formula, source, melting point [°C]
(ZrO2)0.9(Y2O3)0.1 (cubic), lab-measured, 2780
ScTaO4, lab-measured, 2300
SmF3 (hexagonal), lab-measured, 1306
"Nd1.25Ba1.75Cu3O7 (incongruent (peritectic), DTA peak, in 1% O2 + Ar, oxygen content 7-delta)", lab-measured, 1067
"P (white, alpha-P4)", lab-measured, 44.1
CrO2Cl2, lab-measured, -95
PbCl2 (cotunnite), lab-measured, 500
Pb, lab-measured, 334
Ru, lab-measured, 2310
"N2O5 (solid, sublimes at 32.5 C at 1 atm)", lab-measured, 41
"MoB2 (P6/mmm, C32)", lab-measured, 2350
Li2WO4, lab-measured, 730
NOHSO4, lab-measured, 73
NaAlSiO4 (high-temperature isometric (carnegieite)), lab-measured, 1526
Pb5Sb4S11 (incongruent), lab-measured, 634
GaAs (cubic), lab-measured, 1239
Ba(Mg0.3333Ta0.6667)O3, lab-measured, 3100
NaAlP2O7 (congruent), lab-measured, 850
"Cu (polycrystal, oxygen-free high-conductivity, annealed)", lab-measured, 1083
YCl3(H2O)6, lab-measured, 160
"Fe12S13 (liquidus maximum, FeS1.09 composition, sealed silica tube)", lab-measured, 1190
Dy2Pb4Te7 (incongruent (peritectic)), lab-measured, 820
Cd3Sb2 (monoclinic), lab-measured, 421
"MnSi (P213, FeSi type)", lab-measured, 1280
NaSc(SO4)2 (congruent), lab-measured, 1020
CsMnF3 (congruent), lab-measured, 780
"NbC (Fm-3m, B1 (NaCl), MC_x)", lab-measured, 3600
UO2Cl2 (orthorhombic), lab-measured, 578
Nb, lab-measured, 2478
Ga (GaI (stable phase)), lab-measured, 30
Pt0.831Pd0.169 (10 wt% Pd), lab-measured, 1755
CdGa3SmS7 (tetragonal), lab-measured, 987